| formula | standard entropy [J/(mol K)], experimental |
|---|---|
| Na2O (298 K) | 75.1 |
| C (standard reference state of carbon, 298 K) | 5.74 |
| S (α (orthorhombic), 298.15 K) | 31.8 |
| CsCl (cubic, 298 K) | 101.2 |
| HgCl2 (298.15 K) | 146 |
| Zr (P63/mmc, alpha, hcp, 298 K) | 39 |
| NiSO4(H2O)6 (green, 298 K) | 334.47 |
| NaBO2 (298 K) | 73.54 |
| Ca2Al2SiO7(H2O)8 (298 K) | 546 |
| Cs2U2O7 (298.15 K) | 327.75 |
| Se (α-monoclinic, from smoothed heat capacity scaled to DSC, 298.2 K) | 42.8 |
| Ca3(PO4)2 (β, whitlockite, 298 K) | 236 |
| PbSeO4 (derived from selected Gibbs energy and enthalpy, 298.15 K) | 167.7 |
| NaHSO4 (298.15 K) | 113 |
| TiC (298 K) | 24.7 |
| Ni (298 K) | 29.81 |